Laboratory data

Measurements on La0.9Tb0.1NbO4 (powder, monoclinic, X-ray density) yield a density of 5.981 g/cm³. By experiment, one obtains for Na2SO4(H2O)10 (P21/c, mirabilite, measured specific gravity) a density of 1.49 g/cm³.